Values from experiment

| compound | thermal conductivity [W/(m K)], lab-measured |
|---|---|
| Fe (1.25 inch bar, 288 K) | 84 |